Experimental results

When La1.45Nd0.4Sr0.15CuO4 (zero resistance, oxygen content 4-y) is measured, the superconducting temperature is 9 K.

When YBa2Cu2.94Ni0.06O7.00 (orthorhombic 1-2-3, onset) is measured, the superconducting temperature is 87 K.

Researchers measured (Nb0.2Mo0.3W0.3Re0.1Ru0.1)5Si3 (I4/mcm, W5Si3 type, arc melted) and found that its superconducting temperature is 3.2 K.

When C (diamond, boron-doped) is measured, the superconducting temperature is 4 K.

When Hg0.9W0.1Ba2CuO4 (1201, midpoint, as-synthesised) is measured, the superconducting temperature is 83 K.

When Tl2Ba2CuO6 (zero-resistance temperature, oxygen content nominal) is measured, the superconducting temperature is 80 K.

Researchers measured Mo3Ge (zero-disorder value) and found that its superconducting temperature is 1.42 K.

Researchers measured SrTiO3 (5e+19 carriers per cm³, La-doped n-type, maximum of superconducting dome) and found that its superconducting temperature is 0.44 K.

When YBa2Cu3O7 (film, zero resistance, MOCVD at 850 C in 7.4 Torr O2) is measured, the superconducting temperature is 92 K.

When NbReHfZrTi (bcc, arc melted, nominal composition) is measured, the superconducting temperature is 5.3 K.

Researchers measured HgBa2CaCu2O6 (Hg-1212) and found that its superconducting temperature is 127 K.

Researchers measured Tl2Ca2Ba2Cu3O10 (I4/mmm, maximum value) and found that its superconducting temperature is 128 K.

When TmRh4B4 is measured, the superconducting temperature is 9.8 K.

Researchers measured Sr4Sc2Fe2P2O6 and found that its superconducting temperature is 17 K.

When Mo3Sb7 is measured, the superconducting temperature is 2.31 K.

When Bi2Sr2CaCu2O8 (film, 2212, zero resistance, plasma-enhanced halide CVD film on sapphire) is measured, the superconducting temperature is 70 K.

When LuRu2 (P63/mmc, C14) is measured, the superconducting temperature is 0.9 K.

Researchers measured YBa2Cu3O7 (average of several reports) and found that its superconducting temperature is 93.3 K.

When IrZn2 is measured, the superconducting temperature is 0.78 K.

Researchers measured Zr15Nb70Si15 (amorphous) and found that its superconducting temperature is 3.82 K.

When NbC (Fm-3m, NaCl type) is measured, the superconducting temperature is 11.6 K.

When ZnMo5S6 (upper end of transition, lower end 2.91 K) is measured, the superconducting temperature is 3.12 K.

Researchers measured Mo6S8 (R-3, Mo6PbS8 type) and found that its superconducting temperature is 1.85 K.

Researchers measured Nb3Ge (Pm-3n, film, A15, sputtered on sapphire, transition width 3.4 K) and found that its superconducting temperature is 21.6 K.

When Cr3Os (Pm-3n, A15) is measured, the superconducting temperature is 4.7 K.

Researchers measured Ta3Au (Im-3m, bcc (A2), metastable, rapidly quenched) and found that its superconducting temperature is 0.82 K.

Researchers measured Hg (solid) and found that its superconducting temperature is 4.13 K.

When LiTi2O4 (Fd-3m, spinel) is measured, the superconducting temperature is 12 K.

When Bi2Sr2CaCu2O8 (polycrystal, 2212, midpoint, melt processed, before irradiation) is measured, the superconducting temperature is 85.7 K.

Researchers measured Al (film, maximum lattice distortion, condensed on helium-cooled surface) and found that its superconducting temperature is 3.3 K.

When Si0.238V0.747C0.016 (Pm-3n, A15) is measured, the superconducting temperature is 16.5 K.

When Ti70Nb5Ta25 (polycrystal, cold drawn 99.93%, aged 1 h at 400 C) is measured, the superconducting temperature is 7.72 K.